TiO (Fm-3m, NaCl structure, about 16% of lattice sites vacant) | measured | unit cell a = 4.16 Å
CuBr2 (monoclinic) | measured | unit cell a = 7.14 Å, b = 3.46 Å, c = 7.02 Å
SrCO3 (strontianite) | measured | unit cell a = 5.13 Å, b = 8.42 Å
Cu1.6Ge1.4As1.2Se1.8 (F-43m, sphalerite) | measured | unit cell a = 5.56 Å
B (α-rhombohedral, hexagonal axes) | measured | unit cell a = 4.91 Å, c = 12.57 Å
K2BeF4 (β, orthorhombic) | measured | unit cell a = 5.7 Å, b = 9.9 Å, c = 7.28 Å
Li7NbO6 (powder, triclinic cell) | measured | unit cell a = 5.38 Å, b = 5.92 Å, c = 5.38 Å
Nb3Mn1.5Al1.5C (Fd-3m, eta (filled Ti2Ni type)) | measured | unit cell a = 11.66 Å
AlPO4 (F-43m, high-cristobalite, high-temperature form) | measured | unit cell a = 7.21 Å
ZnTe (cubic) | measured | unit cell a = 6.1 Å
Rb2ZnGe3S8 (triclinic) | measured | unit cell a = 7.18 Å, b = 7.48 Å, c = 14.43 Å
BeSiN2 (mean value; basic cell, superstructure ignored) | measured | unit cell a = 2.87 Å, c = 4.67 Å